Measured properties

Measurements on Si (with IrSi) yield a Schottky barrier for electrons of 0.93 eV.
Measurements on GaAs ((100) face, n-type, CE surface, with Pt, 300 K) yield a Schottky barrier for electrons of 1.02 eV.
By experiment, one obtains for SiC (P63mc, 4H, n-type, unannealed contact, with Mo) a Schottky barrier for electrons of 1.17 eV.
Measurements on GaAs (n-type, highest reported value, with Ti, 300 K) yield a Schottky barrier for electrons of 0.84 eV.
Measurements on SiC ((0001) face, 6H, n-type, 15 A Cu, after annealing up to 900 K, with Cu) yield a Schottky barrier for electrons of 0.7 eV.
By experiment, one obtains for SiC (F-43m, film, (111) face, 3C, 5 um radius diode, grown on 4H-SiC, with Au) a Schottky barrier for electrons of 1.39 eV.
By experiment, one obtains for SiC (P63mc, 4H, C-face, hydrogen-terminated before metallization, with Ti) a Schottky barrier for electrons of 1.25 eV.
By experiment, one obtains for Ga2O3 ((-201) face, β, W/Au contact, thermionic emission assumed, with W, 298 K) a Schottky barrier for electrons of 0.97 eV.
Measurements on GaAs (n-type, cleaned in sealed N2 ambient, with Ni) yield a Schottky barrier for electrons of 0.57 eV.
By experiment, one obtains for Si ((111) face, n-type, chemically prepared surface with residual oxide, after aging, with Ag) a Schottky barrier for electrons of 0.56 eV.
By experiment, one obtains for SiC (P63mc, film, (0001) face, 4H, n-type, as deposited, with Ni) a Schottky barrier for electrons of 1.7 eV.
By experiment, one obtains for GaN (film, 5e+17 carriers per cm³, n-type, with Cu, 298 K) a Schottky barrier for electrons of 1.15 eV.
By experiment, one obtains for GaAs (with Au, 300 K) a Schottky barrier for electrons of 0.9 eV.
Measurements on Si (n-type Si, polycrystalline silicide, (100) and (111) faces, with Pd2Si) yield a Schottky barrier for electrons of 0.71 eV.
By experiment, one obtains for C (Fd-3m, film, (111) face, diamond, P-doped, oxygen-terminated surface, approximate, same for other metals, with Ni) a Schottky barrier for electrons of 4.3 eV.
Measurements on Si (n-type, with PtSi, 300 K) yield a Schottky barrier for electrons of 0.89 eV.